Laboratory data

Q: What bond length has been measured for YBa2Cu3O6.64 (Pmmm, orthorhombic, Y-O(3) bond, for Y-O)?
A: 2.4 Å.